Reported measurements

## YFe2 (Fd-3m, MgCu2 type)
Experimental results
magnetic order: ferrimagnetic

## YMn6Sn6 (P6/mmm, HfFe6Sn6 type, helical, ferromagnetic Mn (001) planes)
Experimental results
magnetic order: antiferromagnetic